Measured properties

In the laboratory, Fe3Se4 (γ, 298.15 K) shows a formation enthalpy of -212.1 kJ/mol. In the laboratory, BiPO4 (monoclinic) shows a formation enthalpy of -1173 kJ/mol. According to lab measurements, CaFe(SiO3)2 (hedenbergite, 298 K) has a formation enthalpy of -2844.2 kJ/mol. In the laboratory, Ag2CO3 (monoclinic, 298 K) shows a formation enthalpy of -506 kJ/mol. According to lab measurements, NH4HTe (298 K) has a formation enthalpy of 1.3 kJ/mol. In the laboratory, B2O3 (crystalline, 298 K) shows a formation enthalpy of -1263 kJ/mol. According to lab measurements, MgS (298 K) has a formation enthalpy of -345.7 kJ/mol. In the laboratory, Zn3N2 shows a formation enthalpy of -23 kJ/mol. According to lab measurements, Na2S2O5 (298 K) has a formation enthalpy of -1460.7 kJ/mol. In the laboratory, HgSO4 (298 K) shows a formation enthalpy of -708 kJ/mol. According to lab measurements, UO2(IO3)2 (298.15 K) has a formation enthalpy of -1461.3 kJ/mol. In the laboratory, Pt3Pu (298 K) shows a formation enthalpy of -219 kJ/mol.